Experiments find that Al2O3 (isotropic average from single-crystal moduli, 300 K) has a transverse speed of sound of 6.4 km/s.